{"formula": "SmAlO3 (orthorhombic perovskite, orthorhombic axes, Pbnm setting)", "source": "measured", "elastic constant C22 [GPa]": 328}
{"formula": "Mg1.854Fe0.144SiO4 (olivine)", "source": "measured", "elastic constant C22 [GPa]": 198}
{"formula": "Mg2SiO4 (forsterite, adiabatic)", "source": "measured", "elastic constant C22 [GPa]": 201}
{"formula": "SbSI (paraelectric (phase I), constant electric displacement, 295 K)", "source": "measured", "elastic constant C22 [GPa]": 33}